Measured properties

Experiment gives Y3Co1Ni12B2 (P6/mmm, 298 K) a unit cell of a = 4.96 Å, c = 10.91 Å.
Experiment gives Ca2VO4Cl (powder, spodiosite) a unit cell of a = 6.31 Å, b = 7.14 Å, c = 11.05 Å.
Experiment gives Na3AlF6 (cryolite) a unit cell of a = 5.4 Å, b = 5.6 Å, c = 7.78 Å.
Experiments find that Na0.58Mn2O4(H2O)1.5 (birnessite) has a unit cell of a = 5.17 Å, b = 2.85 Å, c = 7.34 Å.
Experiments find that AlB12 (P43212, α) has a unit cell of c = 14.27 Å.
Experiment gives Cu4GeS4 (monoclinic) a unit cell of a = 9.79 Å, b = 13.21 Å, c = 9.94 Å.
Experiments find that ThMn2Ge2 (I4/mmm, powder, ThCr2Si2 type) has a unit cell of a = 4.09 Å, c = 10.91 Å.
Experiments find that Co6Ho7Sn23 (P-3m1) has a unit cell of a = 9.63 Å, c = 9.85 Å.
Experiment gives Cu2SrGeS4 (trigonal) a unit cell of a = 6.14 Å, c = 15.28 Å.
Experiment gives K2Al3Li2(AlSi7O20)(OH)4 (lepidolite, 2M2 mica, 298 K) a unit cell of c = 20 Å.
Experiments find that Ga2Sm (P6/mmm, AlB2 type) has a unit cell of a = 4.24 Å, c = 4.19 Å.
Experiment gives Eu(OH)2Cl (1s monoclinic) a unit cell of c = 6.73 Å.